Table 4. Band gap of some solids
Material	$E_g$ (eV)
YbCu2Si2	0
Na2SrSiS4	3.87
trisilicon tetranitride	5.05
osmium sesquisilicide	2.3
Ce3Br(SiS4)2	2.82
iron monosilicide	0.06